Values from experiment

According to lab measurements, I (enthalpy of atomization at room temperature, 298 K) has a cohesive energy of 1.11 eV per atom.
In the laboratory, NbN shows a cohesive energy of 7.51 eV per atom.
According to lab measurements, Cu (heat of atomization) has a cohesive energy of 3.49 eV per atom.
In the laboratory, I (enthalpy of atomization from standard state, 298 K) shows a cohesive energy of 1.106 eV per atom.
According to lab measurements, Si has a cohesive energy of 4.622 eV per atom.
According to lab measurements, B2S3 has a cohesive energy of 4.4 eV per atom.
According to lab measurements, Pt (corrected to 0 K, 0 K) has a cohesive energy of 5.85 eV per atom.
According to lab measurements, In (heat of condensation) has a cohesive energy of 2.52 eV per atom.